Researchers measured Si (deep Hf defect, Hf-implanted, slowly cooled from 1000 C, for Hf) and found that its defect level below the conduction band is 0.22 eV. When InP (electron trap, for Zn) is measured, the defect level below the conduction band is 0.24 eV. When Si (for Pt) is measured, the defect level below the conduction band is 0.21 eV. When Si (donor, interstitial site, n-type, for interstitial Cr) is measured, the defect level below the conduction band is 0.22 eV. When Si (donor, common value for P, As and Sb, for P) is measured, the defect level below the conduction band is 0.04 eV. Researchers measured Si (acceptor, irradiated bulk Si, for trivacancy) and found that its defect level below the conduction band is 0.46 eV. When GaN (donor, electron trap in irradiated undoped n-type, for Ga interstitial) is measured, the defect level below the conduction band is 0.9 eV. When Si (Ir-H complex with one hydrogen atom, for iridium-hydrogen complex) is measured, the defect level below the conduction band is 0.17 eV.